Experimental results

Th(WO4)2 | lab-measured | formation enthalpy -710.8 kcal/mol
RhI3 (298 K) | lab-measured | formation enthalpy -40 kcal/mol
RbO2 (298 K) | lab-measured | formation enthalpy -63 kcal/mol
BaO2 (I4/mmm, 298 K) | lab-measured | formation enthalpy -151.89 kcal/mol
BaF2 (298 K) | lab-measured | formation enthalpy -286 kcal/mol
BeSO4 (298 K) | lab-measured | formation enthalpy -286 kcal/mol
Cs2Mo2O7 (298.15 K) | lab-measured | formation enthalpy -550.3 kcal/mol
CrN (γ) | lab-measured | formation enthalpy -29 kcal/mol